Reported measurements

When LiBr (298 K) is measured, the standard entropy is 74 J/(mol K). When Co(OH)2 (pink form, 298 K) is measured, the standard entropy is 79 J/(mol K). Researchers measured KAg(CN)2 (hexagonal, 298 K) and found that its standard entropy is 142 J/(mol K). When CaSO4(H2O)2 (monoclinic) is measured, the standard entropy is 194 J/(mol K). Researchers measured FeSiO3 (ferrosilite, 298.15 K) and found that its standard entropy is 96 J/(mol K). Researchers measured CaAl2Si2O8 (298 K) and found that its standard entropy is 199 J/(mol K). When UOTe (298.15 K) is measured, the standard entropy is 112 J/(mol K). Researchers measured RbF (298 K) and found that its standard entropy is 78 J/(mol K). Researchers measured Al2SiO5 (P-1, kyanite, 298 K) and found that its standard entropy is 84 J/(mol K). Researchers measured Ca6Al2(SO4)3(OH)12(H2O)26 (ettringite, 298 K) and found that its standard entropy is 1900 J/(mol K). Researchers measured CoF3 (trigonal) and found that its standard entropy is 93 J/(mol K). When ZrI4 (298 K) is measured, the standard entropy is 257 J/(mol K). When AgNO2 (orthorhombic, 298 K) is measured, the standard entropy is 128 J/(mol K). When CaMg(CO3)2 (dolomite, 298 K) is measured, the standard entropy is 156 J/(mol K). When Ba(IO3)2(H2O) (298 K) is measured, the standard entropy is 297 J/(mol K). When Pb2SiO4 (α, 298 K) is measured, the standard entropy is 187 J/(mol K). Researchers measured NaNH2 (rhombic, 298 K) and found that its standard entropy is 77 J/(mol K). When Fe0.95O (wüstite, composition approximate, 298 K) is measured, the standard entropy is 59 J/(mol K). Researchers measured TiO (monoclinic, 298 K) and found that its standard entropy is 35 J/(mol K). Researchers measured HgO (orthorhombic, 298 K) and found that its standard entropy is 70 J/(mol K). When Mg (298 K) is measured, the standard entropy is 33 J/(mol K). Researchers measured CuBr (cubic, 298 K) and found that its standard entropy is 96 J/(mol K). When Tl (P63/mmc, α, 298 K) is measured, the standard entropy is 64 J/(mol K). Researchers measured FeI2 (298 K) and found that its standard entropy is 170 J/(mol K). When FeSO4 is measured, the standard entropy is 121 J/(mol K). Researchers measured Ca2Al4Si8O24(H2O)4 (wairakite, 298 K) and found that its standard entropy is 801 J/(mol K). When Fe (α) is measured, the standard entropy is 27 J/(mol K). Researchers measured U3O8 (alpha, 298 K) and found that its standard entropy is 283 J/(mol K). When NiSO4 (298 K) is measured, the standard entropy is 104 J/(mol K). Researchers measured MnS (cubic) and found that its standard entropy is 78 J/(mol K). Researchers measured KO2 (298 K) and found that its standard entropy is 117 J/(mol K). Researchers measured UO2 (298.15 K) and found that its standard entropy is 78 J/(mol K).